compound	static permittivity (experimental)
Ag6Mo10O33 (ceramic, microwave frequency, sintered at 500 °C)	14
SiO2 (amorphous, fused silica, at 20.98 GHz, 298 K)	3.8
H2O (ice, at 320 Hz; strongly frequency dependent)	86
Pb0.988(Ti0.48Zr0.52)0.976Nb0.024O3 (ceramic, along poling axis, unclamped (constant stress), along c)	1700
SiO2 (powder, crystalline silica filler, specific gravity 2.65)	4.3
ZnS (F-43m, zincblende, clamped and unclamped)	8.3
Ta2O5 (amorphous, film, approximate, anodized film)	25
LiNbO3 (film, at 1 MHz, polycrystalline sputtered film on oxidised Si)	28
LiNbO3 (at 0.5 kHz, along c)	29
CaCO3 (component 22, at 94 GHz, 298 K)	8.7
MgO	10
LiTaO3 (clamped (constant strain), in the basal plane)	43
CsAl(SO4)2(H2O)12 (20 Hz to 20 kHz, 298 K)	5
NH4Cl (solid, temperature doubtful, printed as about 20 K)	7.2
BN (polycrystal, pyrolytic, textured, in the basal plane, 300 K)	5.1
BaSO4 (barite, radio frequencies, natural mineral, along a)	7.8
KH2PO4 (at 2 MHz)	31
BaTi0.7Ga0.15Nb0.15O3 (ceramic, at 2.4 GHz)	275
ZnO (bulk, 300 K)	9
Ca0.6Nd0.4Ti0.6Al0.4O3 (ceramic, microwave frequency)	37
BeO (ceramic, 99.5% pure)	6.6
Ta2O5 (film, thicker ALD film)	27
Gd2O3 (at 0.5 to 1.5 MHz, 293 K)	11
(Pb0.85Nd0.10)(Ti0.99Mn0.01)O3 (ceramic, perovskite, poled ceramic, along poling axis, constant stress, along c, 298 K)	252